Values from experiment

composition, source, refractive index
"PbCO3 (Pnma, at 589 nm, cerussite, greatest principal value, 298 K)", experimental, 2.078
Cs2SO4 (at 589 nm), experimental, 1.564